[lab-measured] ZrC (298 K): resistivity = 70 μΩ cm
[lab-measured] VN: resistivity = 86 μΩ cm
[lab-measured] Ag (ideal resistivity, 250 K): resistivity = 1.39 μΩ cm
[lab-measured] Ni (300 K): resistivity = 6.93 μΩ cm
[lab-measured] Cu (conductivity, 298 K): resistivity = 1.72 μΩ cm
[lab-measured] Ag (high purity, given as conductivity, 300 K): resistivity = 1.47 μΩ cm
[lab-measured] Sm (electrical conductivity, 298 K): resistivity = 90.9 μΩ cm
[lab-measured] Ir (Fm-3m, fcc, 273 K): resistivity = 4.71 μΩ cm
[lab-measured] Fe (bcc, approximate, zero Si content): resistivity = 10 μΩ cm
[lab-measured] Pt (conductivity, rounded, 298 K): resistivity = 10 μΩ cm
[lab-measured] Tm (hcp): resistivity = 79 μΩ cm
[lab-measured] Li (ideal, residual resistivity subtracted, 273 K): resistivity = 8.494 μΩ cm
[lab-measured] Cu4Al3 (monoclinic): resistivity = 12.2 μΩ cm
[lab-measured] Cu0.256Au0.744 (alloy, composition converted from wt%, 300 K): resistivity = 10.91 μΩ cm
[lab-measured] Ni0.444Co0.245Fe0.311 (baked, nominal composition): resistivity = 19 μΩ cm
[lab-measured] Bi2Sr2CaCu2O8 (Bi-2212, annealed at 745 C in 10 mbar O2, 300 K): resistivity = 310 μΩ cm